Laboratory data

V (Im-3m, A2 (bcc), enthalpy of sublimation at 298 K, 298 K) | lab-measured | cohesive energy 514.2 kJ/mol
Tm (sublimation enthalpy at 25 C, 298 K) | lab-measured | cohesive energy 244.28 kJ/mol
Cu (enthalpy of atomisation at 298.15 K, 298 K) | lab-measured | cohesive energy 338.5 kJ/mol
La (standard enthalpy of atomisation) | lab-measured | cohesive energy 431 kJ/mol
Y (standard enthalpy of atomization) | lab-measured | cohesive energy 425 kJ/mol
Yb (0 K) | lab-measured | cohesive energy 152.8 kJ/mol
Y (enthalpy of atomization) | lab-measured | cohesive energy 431 kJ/mol
In (heat of sublimation at 25 C, 298 K) | lab-measured | cohesive energy 242.8 kJ/mol
Eu (heat of atomisation) | lab-measured | cohesive energy 175 kJ/mol
Li (enthalpy of formation of monatomic gas at 298 K, 298 K) | lab-measured | cohesive energy 159.3 kJ/mol
Cr (enthalpy of formation of monatomic gas at 298 K, 298 K) | lab-measured | cohesive energy 397.5 kJ/mol
Ru (enthalpy of atomisation at 298 K, 298 K) | lab-measured | cohesive energy 656.8 kJ/mol
Mg (standard atomisation enthalpy, 298 K) | lab-measured | cohesive energy 146 kJ/mol
NiTe | lab-measured | cohesive energy 660 kJ/mol
Tb (enthalpy of atomization) | lab-measured | cohesive energy 391 kJ/mol
Cs (Im-3m, enthalpy of atomisation) | lab-measured | cohesive energy 76.5 kJ/mol
Xe (solid, 0 K) | lab-measured | cohesive energy 15.84 kJ/mol
W (bcc, 0 K) | lab-measured | cohesive energy 848 kJ/mol
MgCl2 (298 K) | lab-measured | cohesive energy 1032.4 kJ/mol
Ru (P63/mmc, hcp) | lab-measured | cohesive energy 638.91 kJ/mol
Fe (standard enthalpy of atomization, 298 K) | lab-measured | cohesive energy 418 kJ/mol
Er (heat of atomisation) | lab-measured | cohesive energy 317 kJ/mol
K | lab-measured | cohesive energy 89 kJ/mol
K (atomization enthalpy at 298 K, 298 K) | lab-measured | cohesive energy 90 kJ/mol
SiC | lab-measured | cohesive energy 1230 kJ/mol
Co (enthalpy of atomisation) | lab-measured | cohesive energy 439 kJ/mol
Al (enthalpy of atomisation of the solid metal) | lab-measured | cohesive energy 324 kJ/mol
Li (Im-3m, bcc, sublimation enthalpy) | lab-measured | cohesive energy 155 kJ/mol
Mn (standard atomisation enthalpy at 298 K, 298.15 K) | lab-measured | cohesive energy 285.9 kJ/mol
Ra (enthalpy of atomisation at 298.15 K, 298 K) | lab-measured | cohesive energy 162 kJ/mol
Sc (heat of atomization) | lab-measured | cohesive energy 378 kJ/mol
Sn (enthalpy of atomisation at 298.15 K, 298 K) | lab-measured | cohesive energy 300.7 kJ/mol